RuO4 by measurement -> heat of fusion 10.9 kJ/mol